Measured properties

| formula | standard entropy [J/(mol K)], lab-measured |
|---|---|
| Ca2Si3O8(H2O)2.5 (298 K) | 271.5 |
| SrCl2(H2O)2 (298 K) | 218 |
| Cu6As4S9 (298 K) | 673 |
| NaNO2 (298 K) | 103.76 |